RhSb2 (CoSb2 type) was studied experimentally, and its monoclinic angle β equals 116.82 °.